CuCo2O4 exhibits a gap of 1.38 eV. Co2Nb has a gap of 0 eV. It is a metal. The conduction band of CoPS lies 0.4 eV above its valence band. CoBi has no gap: it is a metal.